composition, source, density [g/cm³]
"K2Mg(SO4)2(H2O)6 (P21/c, picromerite)", measured, 2.028
Nb2C (hcp), measured, 7.8
"ZnIn2Se4 (tetragonal, directly measured, not X-ray)", measured, 5.36
"Na3AlF6 (cryolite, initial bulk density of shock-wave sample)", measured, 2.96
"ScH2 (Fm-3m, CaF2 type, 298 K)", measured, 2.851
"Rb2ZnSi3S8 (triclinic, calculated from X-ray cell)", measured, 2.701
"Zr2Si (I4/mcm, C16 tetragonal)", measured, 5.96
"CaZn2(AsO4)2(H2O) (C2/c, prosperite, calculated from X-ray cell)", measured, 4.408
FeAl (B2), measured, 5.56
"PbS (rock salt, 300 K)", measured, 7.6
"CaB3O4(OH)3(H2O) (P21/c, colemanite, 298 K)", measured, 2.4194
Co (hexagonal), measured, 8.7